- Cr(OH)3 (O 1s, average of database entries, for O): core-level binding energy (lab-measured) 531.2 eV
- Re (3d3/2, for Re): core-level binding energy (lab-measured) 1949 eV
- K2SO4 (S 2p, C 1s reference 285 eV, for S): core-level binding energy (lab-measured) 168.9 eV
- Tm2O3 (4f, ionization energy from vacuum level, main peak, for Tm): core-level binding energy (lab-measured) 17.7 eV
- Fe (2p3/2, approximate, metal peak under surface oxide, for Fe): core-level binding energy (lab-measured) 706.8 eV
- Mg3Si4O10(OH)2 (2p, for Mg): core-level binding energy (lab-measured) 50.5 eV
- Ga (2p3/2, relative to Fermi level, for Ga): core-level binding energy (lab-measured) 1116.4 eV
- UO3 (γ, 4f5/2, for U): core-level binding energy (lab-measured) 391.9 eV